Values from experiment

Experiments find that (Li(H2O)4)2Co(H2O)4Ce(H2O)3(CeMo12O42)(H2O)3 (2p, Co2+, for Co) has a core-level binding energy of 784.9 eV. Experiments find that TiO2 (I41/amd, (001) face, anatase, 2p3/2, for Ti) has a core-level binding energy of 459.1 eV. Experiment gives Pb0.98Ga0.02Te (4f7/2, for Pb) a core-level binding energy of 137.4 eV. Experiment gives Ag (N2 (4p1/2), for Ag) a core-level binding energy of 62 eV.